composition	Néel temperature (experimental) [K]
CrSb (P63/mmc, NiAs type)	673